| compound | density [g/cm³], measured |
|---|---|
| IrP2 (P21/c, 300 K) | 9.3 |
| Th7S12 (P63/m, Th7S12 type) | 7.9 |
| Na2Ga2SiS6 (orthorhombic, calculated from X-ray cell) | 2.7 |
| Na6Mg(SO4)4 (P21/c, vanthoffite, from unit cell) | 2.7 |
| Cu3LuSe3 (trigonal, Cu2Gd2/3Se2 type) | 7.3 |
| Be2SiO4 (phenazite, 298 K) | 3 |
| Be3Al2Si6O18 (beryl, flux-grown synthetic emerald) | 2.6 |
| CuSO4(NH3)4(H2O) (given as specific gravity) | 1.8 |
| LiAlSi2O6 (P43212, β-spodumene) | 2.4 |
| Na (from specific gravity, 293 K) | 0.97 |
| YNbO4 (C2/c, β-fergusonite, calculated from cell) | 5.6 |
| U (298 K) | 19 |
| CsI (initial bulk density of shock-wave sample) | 4.5 |
| HgGa2S4 (I-4, defect chalcopyrite) | 5 |
| (NaAlSiO4)6(SiO2)1.08(Na2O)0.57(H2O)4.05 (P3, powder, cancrinite, directly measured density) | 2.3 |
| Ni3Si | 7.9 |